Reported measurements

composition	Poisson's ratio (measured)
Si3N4 (β)	0.25
Ge (polycrystal, isotropic aggregate average computed from measured single-crystal constants, 300 K)	0.207
AlN (ceramic, typical polycrystalline ceramic, density 3.23 g/cm3)	0.24
ZnO (polycrystal, hexagonal, isotropic average from single-crystal data, 293 K)	0.358
YBa2Cu3O7	0.26
Be	0.06
SnSe (Pnma, α)	0.22
Si3N4 (ceramic, hot pressed, approximate, 298 K)	0.28